[experimental] InN (298 K): formation enthalpy = -21 kJ/mol
[experimental] YI3: formation enthalpy = -573.2 kJ/mol
[experimental] MgSO3(H2O)3 (298 K): formation enthalpy = -1931.8 kJ/mol
[experimental] Sr3UO6 (from dissolution in 5.075 M HCl, 298 K): formation enthalpy = -3255.4 kJ/mol
[experimental] Ca2Al(AlSi3O10)(OH)2 (prehnite, 298.15 K): formation enthalpy = -6201.1 kJ/mol
[experimental] ZrB2 (P6/mmm, AlB2 type): formation enthalpy = -323.6 kJ/mol
[experimental] PuO2 (Fm-3m, fluorite, 298 K): formation enthalpy = -1056.2 kJ/mol
[experimental] AgI (298 K): formation enthalpy = -61.8 kJ/mol
[experimental] NaVO3 (298 K): formation enthalpy = -1151 kJ/mol
[experimental] MgSO3 (298 K): formation enthalpy = -1013 kJ/mol
[experimental] CaH2: formation enthalpy = -183 kJ/mol
[experimental] Cu5Zn8 (298 K): formation enthalpy = -158 kJ/mol
[experimental] TiBr3 (R-3, BiI3 type): formation enthalpy = -553 kJ/mol
[experimental] ScNi (298 K): formation enthalpy = -89.3 kJ/mol
[experimental] FeI2 (CdI2 type): formation enthalpy = -110 kJ/mol
[experimental] Al2Se3 (selected mean of two calorimetric values, 298.15 K): formation enthalpy = -532 kJ/mol
[experimental] Fe2O3 (298 K): formation enthalpy = -823 kJ/mol
[experimental] SrAl2O4 (α, 298 K): formation enthalpy = -2338.9 kJ/mol
[experimental] PBr5 (298 K): formation enthalpy = -270 kJ/mol
[experimental] GaAs: formation enthalpy = -71 kJ/mol
[experimental] LaNi3: formation enthalpy = -84.1 kJ/mol
[experimental] ZnSeO4(H2O)6 (298.15 K): formation enthalpy = -2458.5 kJ/mol
[experimental] CdSe (α, third-law evaluation, 298.15 K): formation enthalpy = -147.1 kJ/mol
[experimental] ZnCO3 (298 K): formation enthalpy = -813 kJ/mol
[experimental] NaAlSi3O8 (298 K): formation enthalpy = -3935.1 kJ/mol
[experimental] UO3 (β, 298.15 K): formation enthalpy = -1220.3 kJ/mol
[experimental] KAlSi2.2O6.4(H2O)1.89 (merlinoite, 298.15 K): formation enthalpy = -3772.4 kJ/mol
[experimental] NaBr (298 K): formation enthalpy = -361 kJ/mol
[experimental] CrI2 (orthorhombic): formation enthalpy = -159 kJ/mol
[experimental] Mg2C3 (298 K): formation enthalpy = 79.5 kJ/mol
[experimental] KAs2 (298 K): formation enthalpy = -127.2 kJ/mol
[experimental] UN1.674 (298 K): formation enthalpy = -390.8 kJ/mol